Values from experiment

Ti (polycrystal, commercially pure, ASTM grade 4, 198 K) was studied experimentally, and its thermal conductivity equals 18 W/(m K).

As measured, H2O (ice, bulk ice, not single crystal, 273 K) is found to have a thermal conductivity of 2.2 W/(m K).

As measured, CeFe3.5Co0.5Sb12 (Im-3, polycrystal, 5.7e+21 carriers per cm³, filled skutterudite, total, 98% dense, 298 K) is found to have a thermal conductivity of 2.2 W/(m K).

As measured, (ZrO2)0.92(Y2O3)0.08 (ceramic, fully dense) is found to have a thermal conductivity of 2.1 W/(m K).

As measured, Ni0.76Al0.24 (1000 K) is found to have a thermal conductivity of 33 W/(m K).

KAlSi3O8 (orthoclase, average over directions) was studied experimentally, and its thermal conductivity equals 2.3 W/(m K).

As measured, LaSc3(BO3)4 (C2/c, monoclinic, Nd-doped, 300 K) is found to have a thermal conductivity of 2.8 W/(m K).

As measured, Ag (291 K) is found to have a thermal conductivity of 421 W/(m K).

As measured, Hf (373 K) is found to have a thermal conductivity of 22 W/(m K).

As measured, Fe0.9905Ni0.0095 is found to have a thermal conductivity of 62 W/(m K).

As measured, Al2O3 (ceramic, α, 99.5% alumina, commercial sintered ceramic, 293 K) is found to have a thermal conductivity of 36 W/(m K).

Tl2SnTe5 (lattice part, approximate) was studied experimentally, and its thermal conductivity equals 0.5 W/(m K).

As measured, Mg2Sn0.7Ge0.3 (polycrystal, lattice part, Sb-doped n-type, 298 K) is found to have a thermal conductivity of 2.3 W/(m K).

As measured, CaCO3 (R-3c, calcite, in the basal plane, 195 K) is found to have a thermal conductivity of 5.8 W/(m K).

As measured, SiO2 (quartz, in the basal plane, 673 K) is found to have a thermal conductivity of 3 W/(m K).

As measured, ZnO (P63mc, wurtzite, approximate, 300 K) is found to have a thermal conductivity of 49 W/(m K).

CaCO3 (calcite, 194 K) was studied experimentally, and its thermal conductivity equals 6.8 W/(m K).

Tc (total, at twice the Debye temperature) was studied experimentally, and its thermal conductivity equals 52 W/(m K).

CoSi2 (approximate, along [111], 360 K) was studied experimentally, and its thermal conductivity equals 38 W/(m K).

As measured, Bi2Te2.7Se0.3 (polycrystal, n-type, lattice part, fine-grained, ball-milled and hot-pressed) is found to have a thermal conductivity of 0.7 W/(m K).

As measured, Cu (1273 K) is found to have a thermal conductivity of 330 W/(m K).

Cd (polycrystal, redistilled, cast, 223 K) was studied experimentally, and its thermal conductivity equals 94 W/(m K).

Cr (293 K) was studied experimentally, and its thermal conductivity equals 91 W/(m K).

Hf (contains 2 at% Zr, 723 K) was studied experimentally, and its thermal conductivity equals 21 W/(m K).